Measurements on (NH4)3PdSO3Cl3(H2O) (at 589 nm, in the basal plane) yield a refractive index of 1.643.